Laboratory data

[measured] Ba: pressure derivative of the bulk modulus = 2.6
[measured] Ag: pressure derivative of the bulk modulus = 5.2